Values from experiment

composition & method & bond length [Å] \\
\hline
IrO2 (rutile type, other two of the six M-X bonds, for Ir-O) & experiment & 1.958 \\
UO2F2 (six equatorial F neighbours, for U-F) & experiment & 2.43 \\
NaAl(SO4)2(H2O)12 (alum, water H2O(1), first H, riding-motion corrected, for O-H) & experiment & 1.054 \\
Ba2MnSe3 (Ba2MnS3 type, orthorhombic, shortest Mn-Se distance, to terminal Se, for Mn-Se) & experiment & 2.524 \\